[measured] Bi0.022WO3 (powder, hexagonal tungsten bronze, nominal Bi content 0.2, actual from XPS): unit cell = a = 7.4 Å, c = 7.6 Å
[measured] Tm3Ni7B2 (P63/mmc, 298 K): unit cell = a = 5.013 Å
[measured] GeO2 (P3121, trigonal): unit cell = a = 4.985 Å, c = 5.648 Å
[measured] CuSO4 (orthorhombic): unit cell = a = 4.83 Å, b = 6.69 Å, c = 8.39 Å
[measured] KAlSiO4 (P6322, kaliophilite, natural, 298 K): unit cell = a = 26.93 Å, c = 8.522 Å
[measured] CuInSe2 (I-42d, chalcopyrite, 298 K): unit cell = a = 5.789 Å, c = 11.612 Å
[measured] Ca2Nd8(SiO4)6O2 (P63/m, powder, apatite, 298 K): unit cell = a = 9.53 Å, c = 7.018 Å
[measured] GeCo2O4 (Fd-3m, spinel): unit cell = a = 8.317 Å
[measured] Pb10(PO4)4(SiO4)2 (P63/m, apatite): unit cell = a = 9.804 Å
[measured] Fe2O3 (maghemite, γ, defect spinel): unit cell = a = 8.347 Å
[measured] GaP (cubic, 300 K): unit cell = a = 5.447 Å
[measured] PmOBr: unit cell = a = 3.98 Å, c = 7.56 Å
[measured] La0.7Sr0.3CoO3 (film, pseudocubic, 650 A epitaxial film on (001) perovskite substrate): unit cell = a = 3.839 Å
[measured] KTaO3 (cubic perovskite, 298 K): unit cell = a = 3.99 Å
[measured] CsHgSbSe3 (orthorhombic): unit cell = a = 4.444 Å, b = 15.514 Å, c = 11.261 Å
[measured] CuFe2O4 (tetragonal): unit cell = a = 8.216 Å, c = 8.709 Å